{"formula": "Rb2FeCl5(H2O)", "source": "lab-measured", "Néel temperature [K]": 10.03}
{"formula": "Tb (bulk, helical antiferromagnetic to paramagnetic)", "source": "lab-measured", "Néel temperature [K]": 228}
{"formula": "Cr3B7O13I", "source": "lab-measured", "Néel temperature [K]": 90}
{"formula": "LaVO3 (C-type AFM order)", "source": "lab-measured", "Néel temperature [K]": 143}
{"formula": "CoO (Fm-3m, NaCl type)", "source": "lab-measured", "Néel temperature [K]": 292}
{"formula": "YbRh2Si2 (approximate, kink in susceptibility)", "source": "lab-measured", "Néel temperature [K]": 0.08}
{"formula": "MnF2 (P42/mnm, rutile)", "source": "lab-measured", "Néel temperature [K]": 67.46}
{"formula": "Cu2FeSnS4 (I-42m, stannite, approximate)", "source": "lab-measured", "Néel temperature [K]": 6}
{"formula": "NdTe (Fm-3m, cubic)", "source": "lab-measured", "Néel temperature [K]": 13}
{"formula": "U(Pt0.95Pd0.05)3 (large-moment antiferromagnetic phase, annealed)", "source": "lab-measured", "Néel temperature [K]": 5.8}
{"formula": "Tb (hexagonal)", "source": "lab-measured", "Néel temperature [K]": 229}
{"formula": "EuSe (metamagnetic; ferromagnetic ordering below 2.8 K)", "source": "lab-measured", "Néel temperature [K]": 4.6}
{"formula": "CuBrBa2Nb3O10 (from sharp susceptibility drop, suggested transition)", "source": "lab-measured", "Néel temperature [K]": 5}
{"formula": "BiFeO3 (R3c, rhombohedrally distorted perovskite, approximate)", "source": "lab-measured", "Néel temperature [K]": 650}
{"formula": "HoFe2O4", "source": "lab-measured", "Néel temperature [K]": 200}
{"formula": "KFe3(SO4)2(OH)6 (jarosite)", "source": "lab-measured", "Néel temperature [K]": 65.5}